Values from experiment

composition & method & static permittivity \\
\hline
Pb(Zr0.95Ti0.05)O3 (ceramic, with 1 wt% Sb2O5 added, 295 K) & experiment & 280 \\
Ba3La3Ti4NbO18 (ceramic, microwave frequency) & experiment & 47.4 \\